Reported measurements

[lab-measured] HoFeO3 (Pnma, orthorhombic perovskite): density = 8 g/cm³
[lab-measured] Pu (γ, 508 K): density = 17 g/cm³
[lab-measured] Ti3AlC2: density = 4.2 g/cm³
[lab-measured] GaAs (semi-insulating): density = 5.3 g/cm³
[lab-measured] Pb3(CO3)2(OH)2 (powder, white lead pigment, specific gravity): density = 6.8 g/cm³
[lab-measured] Ca3Si(OH)6(CO3)(SO4)(H2O)12 (thaumasite, calculated from X-ray cell, 130 K): density = 1.9 g/cm³
[lab-measured] CaAl2Si2O8 (anorthite, specific gravity of natural mineral): density = 2.8 g/cm³
[lab-measured] Tl4SiSe4 (monoclinic, X-ray density): density = 7.4 g/cm³
[lab-measured] CdS (P63mc, wurtzite, 300 K): density = 4.8 g/cm³
[lab-measured] MgP4 (P21/c, powder, CdP4 type, directly measured density): density = 2.6 g/cm³
[lab-measured] KNH2: density = 1.6 g/cm³
[lab-measured] ReBe2: density = 12 g/cm³
[lab-measured] Li7Cd4.5Ge4Se16 (orthorhombic, calculated from X-ray cell, 153 K): density = 4.5 g/cm³
[lab-measured] PbGa2S4 (orthorhombic): density = 4.8 g/cm³
[lab-measured] La2(CO3)3(H2O)8 (298 K): density = 2.6 g/cm³
[lab-measured] LaAlO3 (perovskite, from unit-cell volume): density = 6.5 g/cm³
[lab-measured] EuAl4: density = 4 g/cm³
[lab-measured] InSb (200 K): density = 5.8 g/cm³
[lab-measured] HgF2(H2O)2 (orthorhombic): density = 5.7 g/cm³
[lab-measured] Mg3Al2Si3O12 (garnet (pyrope)): density = 3.6 g/cm³
[lab-measured] MgAl2O4 (Fd-3m, spinel, 299 K): density = 3.6 g/cm³
[lab-measured] Cu5.94Pd76.56Si17.5 (amorphous): density = 10 g/cm³
[lab-measured] Tb3Fe27.2V1.8H5.2 (C2/m, powder): density = 7.9 g/cm³
[lab-measured] Fe2SiO4 (fayalite): density = 4.3 g/cm³